Reported measurements

- CaB2Si2O8 (at 589 nm, danburite): birefringence (measured) 0.006